{"formula": "C (pyrolytic graphite, in the basal plane, 298 K)", "source": "experimental", "thermal conductivity [W/(m K)]": 390}
{"formula": "C (Fd-3m, diamond, synthetic, 3.5e20 N atoms per cm3, 85 K)", "source": "experimental", "thermal conductivity [W/(m K)]": 1900}